Values from experiment

Mg2GeO4 (olivine, 298 K) was studied experimentally, and its elastic constant C13 equals 65 GPa.